Laboratory data

composition, source, magnetic order
"NdOs4As12 (Im-3, filled skutterudite)", measured, ferromagnetic
NdMn2, measured, antiferromagnetic